Take the band gap of RuSbTe to be approximately 0.5 eV. Sb₂Se₃ has a 1.2 eV band gap.